Task: give the experimental result for Ag2O (298.15 K).
Answer: standard entropy 122 J/(mol K)

Q: What standard entropy has been measured for Mg5(CO3)4(OH)2(H2O)4 (hydromagnesite, 298.15 K)?
A: 503.7 J/(mol K).

Task: give the experimental result for CrO3 (orthorhombic, 298 K).
Answer: standard entropy 73.2 J/(mol K)

Q: What standard entropy has been measured for PbO (yellow, 298.15 K)?
A: 68.7 J/(mol K).

Task: give the experimental result for GaSb (298 K).
Answer: standard entropy 77.36 J/(mol K)

Task: give the experimental result for FeOOH (Pnma, goethite (α), 298 K).
Answer: standard entropy 60.5 J/(mol K)

Task: give the experimental result for BiCl3 (298 K).
Answer: standard entropy 174 J/(mol K)

Task: give the experimental result for PbSe (Fm-3m, clausthalite, 298.15 K).
Answer: standard entropy 102.5 J/(mol K)

Task: give the experimental result for Pr (298 K).
Answer: standard entropy 73.91 J/(mol K)

Task: give the experimental result for NaOH (orthorhombic, 298 K).
Answer: standard entropy 64.4 J/(mol K)

Task: give the experimental result for EuS (cubic, 298 K).
Answer: standard entropy 95.4 J/(mol K)

Task: give the experimental result for Ga (298.15 K).
Answer: standard entropy 40.9 J/(mol K)

Task: give the experimental result for NH4NO3 (solid, 298 K).
Answer: standard entropy 150.81 J/(mol K)

Task: give the experimental result for CdBr2 (hexagonal, 298 K).
Answer: standard entropy 138.8 J/(mol K)

Task: give the experimental result for Mn3O4 (α, 298 K).
Answer: standard entropy 154 J/(mol K)

Q: What standard entropy has been measured for BeS (cubic, 298 K)?
A: 35 J/(mol K).

Q: What standard entropy has been measured for KCN (Fm-3m, cubic, 298.15 K)?
A: 127.78 J/(mol K).

Task: give the experimental result for Ba2TiO4 (298 K).
Answer: standard entropy 196.65 J/(mol K)

Task: give the experimental result for LaI3 (298 K).
Answer: standard entropy 214.7 J/(mol K)

Task: give the experimental result for BeCl2 (298 K).
Answer: standard entropy 82.7 J/(mol K)

Task: give the experimental result for Ag2S (298 K).
Answer: standard entropy 142.89 J/(mol K)

Task: give the experimental result for Ca3(PO4)2 (β, 298 K).
Answer: standard entropy 236.9 J/(mol K)

Q: What standard entropy has been measured for Fe(OH)3 (298.15 K)?
A: 107 J/(mol K).

Q: What standard entropy has been measured for Ca2MgSi2O7 (P-421m, akermanite, 298.15 K)?
A: 209.2 J/(mol K).